Values from experiment

| formula | diffusion coefficient [cm²/s], measured |
|---|---|
| TiO2 (for O, 1623 K) | 8e-12 |
| Ti0.9610Mo0.0045Zr0.0345 (Im-3m, bcc, ternary interdiffusion, main coefficient MoMo, Ti as solvent, for Mo, 1373 K) | 1.71e-09 |
| NaCl (for Na, 1000 K) | 4e-09 |
| Al (interdiffusion, 1.88 at.% Si initially, for Si, 783 K) | 2e-09 |
| MnCr2O4 (spinel, bulk, loaded with 2 wt% Ni and 2 wt% Ru, for O, 973 K) | 2.6e-15 |
| Ti (polycrystal, α, for Co, 1072 K) | 3.64e-08 |
| Cu2S (α, for Cu, 693 K) | 9.4e-06 |
| NiO (in air, for Fe, 1593 K) | 2.5e-09 |